{"formula": "Ge (Fd-3m, diamond cubic, intrinsic fault)", "source": "experimental", "stacking-fault energy [J/m²]": 0.06}
{"formula": "InP", "source": "experimental", "stacking-fault energy [J/m²]": 0.018}
{"formula": "Al2O3 ((10-10) face, sapphire, fault vector 1/3<10-10>)", "source": "experimental", "stacking-fault energy [J/m²]": 0.23}
{"formula": "NaAl11O17 (beta alumina, undoped, first of two analysis methods)", "source": "experimental", "stacking-fault energy [J/m²]": 0.00165}
{"formula": "Cu", "source": "experimental", "stacking-fault energy [J/m²]": 0.042}
{"formula": "Co (P63/mmc, hcp, basal I1 fault)", "source": "experimental", "stacking-fault energy [J/m²]": 0.016}
{"formula": "Ag0.95In0.05 (intrinsic fault, 298 K)", "source": "experimental", "stacking-fault energy [J/m²]": 0.016}
{"formula": "Au (Fm-3m, fcc)", "source": "experimental", "stacking-fault energy [J/m²]": 0.03}
{"formula": "CrCoNi (fcc, average over many dislocations)", "source": "experimental", "stacking-fault energy [J/m²]": 0.022}
{"formula": "Ag0.91Sn0.09 (intrinsic fault, 298 K)", "source": "experimental", "stacking-fault energy [J/m²]": 0.002}
{"formula": "Si (intrinsic fault)", "source": "experimental", "stacking-fault energy [J/m²]": 0.05}
{"formula": "Ni3Fe (Pm-3m, L1_2, complex stacking fault (CSF), ordered phase)", "source": "experimental", "stacking-fault energy [J/m²]": 0.1}